Reported measurements

## Li (standard enthalpy of atomisation at 298 K, 298 K)
Lab-measured results
cohesive energy: 161 kJ/mol

## Po (0 K)
Lab-measured results
cohesive energy: 144 kJ/mol